Reported measurements

MnPSe3 (in-plane moments, XY type) | experimental | magnetic order antiferromagnetic